Forbidden gap
- Yb2Ni12P7: 0 eV
- Ni3B: 0 eV
- Ni3N: 0 eV
- U3Ni3Sb4: 0.27 eV
- NiWO4: 2.97 eV
- YbNi2B2C: 0 eV